Laboratory data

composition	melting point (measured) [°C]
Al2TiO5 (orthorhombic)	1890
Al(NO3)3(H2O)8	89
NbTe	1649
ReOF5	40.8